Reported measurements

composition & method & optical gap [eV] \\
\hline
AgGaGe2Se6 (300 K) & experiment & 2.15 \\
SiH0.26 (amorphous, Tauc plot) & experiment & 1.82 \\
B (R-3m, beta-rhombohedral, from maximum slope of photoresponse edge, photoconductivity) & experiment & 1.4 \\
CuSbS2 (film, direct, p-type) & experiment & 1.5 \\
In2O3 (film, direct allowed, 74.3 nm thick, annealed at 200 C, Tauc plot) & experiment & 3.71 \\
CdGa2Se4 (along c) & experiment & 2.63 \\
EuS (absorption edge, optical absorption, 298 K) & experiment & 1.64 \\
Ba0.6Sr0.4TiO3 (film) & experiment & 3.64 \\
C (film, ion-beam deposited from 150 eV C-, 298 K) & experiment & 0.94 \\
B2O3 (amorphous) & experiment & 7.2 \\
Ge31Se66Te3 (amorphous, film, optical transmission) & experiment & 1.86 \\
Fe6Ti4O17 (film, Fe-Ti mixed oxide) & experiment & 2.35 \\
Se (amorphous, film, Tauc law, approximate value, optical absorption) & experiment & 1.9 \\
Ba0.7Sr0.3TiO3 (film, perovskite, direct allowed, [011]-oriented epitaxial film on MgO, 193 nm thick, transmission) & experiment & 3.5 \\
Fe2O3 (film, α, hematite, spray-pyrolysed film) & experiment & 2.3 \\
CdS (film, direct; chemical bath, 0.7 mol/L ammonia, nanocrystalline, UV-vis Tauc plot) & experiment & 2.44 \\